In the laboratory, YBa2Cu3O7 (Y-123, incongruent, peritectic, approximate; oxygen content 7-x) shows a melting point of 1015 °C.
According to lab measurements, Re has a melting point of 3140 °C.